Measured properties

In the laboratory, ReSi2 (298 K) shows a formation enthalpy of -104 kJ/mol.

In the laboratory, Cs2NaPuCl6 (298.15 K) shows a formation enthalpy of -2290 kJ/mol.

In the laboratory, Mg2SiO4 (298.15 K) shows a formation enthalpy of -2180 kJ/mol.

According to lab measurements, PbO (298.15 K) has a formation enthalpy of -219 kJ/mol.

According to lab measurements, ReCl5 (MoCl5 type) has a formation enthalpy of -372 kJ/mol.

In the laboratory, Co2C (298 K) shows a formation enthalpy of 17 kJ/mol.

According to lab measurements, GeSb6Te10 (layered tetradymite-like, silver-saturated, extrapolated from 455-505 K, 298 K) has a formation enthalpy of -192 kJ/mol.

According to lab measurements, ZnS (sphalerite, 298 K) has a formation enthalpy of -206 kJ/mol.

In the laboratory, NH2OH (solid, 298 K) shows a formation enthalpy of -107 kJ/mol.

In the laboratory, Pr(NO3)3 (298 K) shows a formation enthalpy of -1230 kJ/mol.

In the laboratory, SnF4 (298.15 K) shows a formation enthalpy of -1190 kJ/mol.

In the laboratory, Cs2ZnCl4 (298.2 K) shows a formation enthalpy of -1340 kJ/mol.

In the laboratory, Be3N2 (298 K) shows a formation enthalpy of -569 kJ/mol.

According to lab measurements, Be(OH)2 (α, 298 K) has a formation enthalpy of -902 kJ/mol.

In the laboratory, NaClO3 (298 K) shows a formation enthalpy of -366 kJ/mol.

According to lab measurements, WO3 (298 K) has a formation enthalpy of -842 kJ/mol.

According to lab measurements, Al(OH)3 (gibbsite, 298 K) has a formation enthalpy of -1290 kJ/mol.

In the laboratory, BaSe (cubic) shows a formation enthalpy of -364 kJ/mol.

In the laboratory, SrO shows a formation enthalpy of -588 kJ/mol.

In the laboratory, ZrOBr2(H2O)8 (298 K) shows a formation enthalpy of -3470 kJ/mol.

According to lab measurements, Sb4O6 (cubic, 298 K) has a formation enthalpy of -1420 kJ/mol.

According to lab measurements, PCl5 (298 K) has a formation enthalpy of -463 kJ/mol.

According to lab measurements, TiNi has a formation enthalpy of -68 kJ/mol.

According to lab measurements, ScF3 has a formation enthalpy of -1610 kJ/mol.

In the laboratory, Co(OH)2 (298 K) shows a formation enthalpy of -541 kJ/mol.

According to lab measurements, Zn3P2 (relative to white phosphorus, 298 K) has a formation enthalpy of -159 kJ/mol.

According to lab measurements, MgF2 (298 K) has a formation enthalpy of -1120 kJ/mol.

In the laboratory, Mg(OH)2 (crystalline, 298 K) shows a formation enthalpy of -924 kJ/mol.

In the laboratory, Bi2SeO5 (polycrystal, 298.15 K) shows a formation enthalpy of -902 kJ/mol.

In the laboratory, Ca6Al2(SO4)3(OH)12(H2O)3 (298 K) shows a formation enthalpy of -10600 kJ/mol.

According to lab measurements, K2CO3 (298 K) has a formation enthalpy of -1150 kJ/mol.

In the laboratory, Cu2Se (α, 298.15 K) shows a formation enthalpy of -59 kJ/mol.